{"formula": "LiYb0.05Y0.95F4 (along c, 200 K)", "source": "experimental", "thermal conductivity [W/(m K)]": 7.3}